Measured properties

formula	Vickers hardness (experimental) [GPa]
HfC (cubic)	26
YbAl0.99Cr0.01B4 (Pbam, 298 K)	14.8
Al2SiO4F2 (topaz)	14
Al2O3 (ceramic, α, sintered, 1 kg load, 15 s, 293 K)	16